compound	unit cell (experimental)
Zn2Mn14O28(H2O)8	a = 8.41 Å, c = 9.8 Å
KAlSi3O8 (powder, microcline, potassium-exchanged natural feldspar)	a = 8.59 Å, b = 12.965 Å, c = 7.213 Å
CoNi2S4 (Fd-3m, spinel)	a = 9.418 Å
Mo6S8 (β, unstable high-temperature variety)	a = 9.1 Å, c = 11.3 Å
Li0.12Na0.88Ta0.4Nb0.6O3 (ceramic, orthorhombic Pbnm, hyper-hardened (rapidly quenched), coexisting with R3c phase)	a = 5.471 Å, b = 5.532 Å, c = 7.771 Å
Pt (film, 30 nm film on glass)	a = 3.923 Å
Sb2S2O (kermesite)	b = 8.21 Å
TiC0.3 (Fm-3m, B1)	a = 4.26 Å
AgPb3MnSb5S12 (uchucchacuaite, orthorhombic)	c = 4.38 Å
FeSe (bulk)	a = 3.76 Å
CaMg(CO3)2 (dolomite)	a = 4.807 Å, c = 16.003 Å
Ca9MgCl2(PO4)6 (P63/m, H5_7 type)	a = 9.62 Å, c = 6.89 Å